compound	saturation moment per atom (measured) [μB]
Y3Co11B4	0.261
Ni3Ga (doped with 0.1 at.% Fe; printed per Fe atom)	0.029
MnAs (P63/mmc, NiAs type, 0 K)	1.7
SmCo10SiC0.5 (I41/amd, powder, BaCd11 type, 4.2 K)	0.6
Co2FeSi (bulk)	1.49
Y3Fe4AlO12 (Ia-3d, garnet)	0.085
Mn4N (Pm-3m, 0 K)	0.24
Sr1.8Eu0.2FeMoO6 (Fm-3m, cubic double perovskite, at 60 K, maximum versus temperature; antisite disorder about 23%, 60 K)	0.225
NiFeCrO4 (spinel, 4 K)	0.057
Co2CrAl (low temperature compared to Tc)	0.325
CuCr2O4 (spinel)	0.071
Mn5Ge3 (film, hexagonal, approximate, epitaxial film on Ge(111))	1.75
U3Bi4 (I-43d, Th3P4 type)	0.643
Fe3O4 (0 K)	0.571
NaMnCrF6 (4.2 K)	0.67
Gd3Fe28.0Cr1.0H4.2 (C2/m, powder, 298 K)	1.16